- TiN (cubic): linear thermal expansion coefficient (measured) 9.35 10⁻⁶/K